Values from experiment

| composition | resistivity [μΩ cm], lab-measured |
|---|---|
| Ru (cph, along c, 293.15 K) | 5.7 |
| U (293 K) | 31 |
| V (polycrystal, 500 K) | 35 |
| Au (bulk metal, 273 K) | 2.1 |
| Ni80Cr20 | 103 |
| W (residual resistivity subtracted, 150 K) | 2.1 |
| Pd (ccp, 273 K) | 9.9 |
| Mo2C (hexagonal) | 71 |
| Ba (solid at melting point, 1002 K) | 276 |
| Fe (Im-3m, alpha, bcc, 273 K) | 8.9 |
| Pt | 10 |
| Tb (P63/mmc, hcp) | 120 |
| Cr (amorphous, film, thin amorphous film) | 324 |
| WO2 (P21/c, MoO2 type, monoclinic) | 2900 |
| Cu0.8536Zn0.1464 (400 K) | 5.4 |
| Pt0.8987Ir0.1013 (298 K) | 24 |